As measured, NaCoF3 (Pnma) is found to have a Néel temperature of 74 K. Er2PtSi3 (Fddd, polycrystal, Ba2LiSi3 type) was studied experimentally, and its Néel temperature equals 5.4 K. As measured, Au80Cr20 (ordered, approximate) is found to have a Néel temperature of 400 K. Er (P63/mmc, hcp, sinusoidal order) was studied experimentally, and its Néel temperature equals 80 K.